composition, source, magnetic order
"CoO (NaCl structure, type II)", measured, antiferromagnetic
"Gd4Sb3 (I-43d, anti-Th3P4 type)", measured, ferromagnetic
NdCr3(BO3)4 (easy-plane), measured, antiferromagnetic
NdFe0.5V0.5O3 (G-type), measured, antiferromagnetic
BaMnF4 (with weak ferromagnetism below the Neel temperature), measured, antiferromagnetic
"TmCoSi2 (Cmcm, CeNiSi2 type)", measured, antiferromagnetic
"RbAg2Fe(VO4)2 (P-3, 120° spin structure in ab plane)", measured, antiferromagnetic
"LaFeO3 (canted spins, weak ferromagnetism)", measured, antiferromagnetic
Na5Co3F14 (chiolite type), measured, ferrimagnetic
"Pr0.5Sr0.5MnO3 (charge-ordered insulating ground state, zero field)", measured, antiferromagnetic
DyFe3(BO3)4 (P3_121), measured, antiferromagnetic
GdCo12B6 (4 K), measured, ferrimagnetic